composition & method & bond length [Å] \\
\hline
Sr2IrO4 (I41/acd, powder, tetragonal, in-plane Ir-O1, for Ir-O) & experiment & 2 \\
ZnS (F-43m, zinc blende, for Zn-S) & experiment & 2.4 \\
BaF2 (Fm-3m, fluorite, for Ba-F) & experiment & 2.7 \\
ZrSiO4 (I41/amd, zircon, shorter of two sets of four, for Zr-O) & experiment & 2.1 \\
NaMoO2 (R-3m, α-NaFeO2 type, for Mo-Mo) & experiment & 2.9 \\
Pr (P63/mmc, α, double hcp (ABAC), for Pr-Pr, 298 K) & experiment & 3.6 \\
K2Si4O9 (wadeite-type, octahedral Si(2)-O(1), for Si-O) & experiment & 1.8 \\
Co9S8 (Fm-3m, actual composition Co8.85S8, for Co-S) & experiment & 2.1 \\
CuF2 (distorted rutile, four short bonds of elongated octahedron, for Cu-F) & experiment & 1.9 \\
(NH4)2CrO4 (for Cr-O) & experiment & 1.7 \\
Eu (Im-3m, bcc, for Eu-Eu, 298 K) & experiment & 4 \\
RuO2 (P42/mnm, rutile, two equal bonds of MX6 octahedron, for Ru-O) & experiment & 1.9 \\